{"formula": "GeTe (film, approximate, crystalline, degenerate p-type, edge widened by band filling)", "source": "measured", "optical gap [eV]": 0.8}
{"formula": "Ga0.903Sb0.097N (P63mc, film, wurtzite, direct, sputtered at 300 C, UV-Vis Tauc plot, 298 K)", "source": "measured", "optical gap [eV]": 2.81}
{"formula": "Se (amorphous, film, obliquely deposited, annealed at 30 C, fit exponent n = 1.00, optical absorption)", "source": "measured", "optical gap [eV]": 2.06}
{"formula": "GaN (film, hexagonal, direct, unintentionally n-type, on sapphire, optical transmission, 298 K)", "source": "measured", "optical gap [eV]": 3.39}
{"formula": "WO3 (indirect, photoelectrochemical)", "source": "measured", "optical gap [eV]": 2.7}
{"formula": "EuO (absorption edge, optical absorption, 298 K)", "source": "measured", "optical gap [eV]": 1.12}
{"formula": "ZnO (film, nanocrystalline film, direct, Urbach tail subtracted, optical absorption)", "source": "measured", "optical gap [eV]": 3.26}
{"formula": "C (Fd-3m, diamond, indirect excitonic gap, free-exciton TO threshold plus TO phonon energy, luminescence)", "source": "measured", "optical gap [eV]": 5.41}
{"formula": "GeTe (amorphous, film, optical absorption, 77 K)", "source": "measured", "optical gap [eV]": 0.8}
{"formula": "Si0.8Ge0.2 (amorphous, film, hydrogenated (a-Si1-xGex:H), glow discharge)", "source": "measured", "optical gap [eV]": 1.62}
{"formula": "Si (amorphous, film, approximate effective gap, absorption edge)", "source": "measured", "optical gap [eV]": 1.6}
{"formula": "CuSbS2 (orthorhombic, solvothermally grown)", "source": "measured", "optical gap [eV]": 1.38}
{"formula": "Se (amorphous, optical absorption edge)", "source": "measured", "optical gap [eV]": 1.76}
{"formula": "GaN (amorphous, film, deposited at 100 K)", "source": "measured", "optical gap [eV]": 3.27}
{"formula": "B0.01C0.40H0.59 (amorphous, film, plasma-deposited a-B:C:H, Tauc fit of absorption)", "source": "measured", "optical gap [eV]": 2.5}
{"formula": "CuAlSe2 (300 K)", "source": "measured", "optical gap [eV]": 2.67}
{"formula": "Ta2O5", "source": "measured", "optical gap [eV]": 3.95}
{"formula": "LiNbO3 (indirect, non-reduced crystal, optical absorption)", "source": "measured", "optical gap [eV]": 3.78}
{"formula": "NiO (onset of absorption across the gap, optical absorption from reflectivity)", "source": "measured", "optical gap [eV]": 3.1}
{"formula": "B0.76H0.24 (amorphous, film, a-B:H, 24 at% H)", "source": "measured", "optical gap [eV]": 1.7}
{"formula": "Ti0.95Mn0.05O2 (I41/amd, film, anatase, nominal composition, UV-visible transmission)", "source": "measured", "optical gap [eV]": 3.28}
{"formula": "CuSe3I (approximate value, spectral reflectance, 298 K)", "source": "measured", "optical gap [eV]": 2.0}
{"formula": "In2Se3 (α, 300 K)", "source": "measured", "optical gap [eV]": 1.2}
{"formula": "CdO (film, cubic, direct, In-doped 3.9 wt% In, degenerate, grown by PLD on quartz glass)", "source": "measured", "optical gap [eV]": 2.97}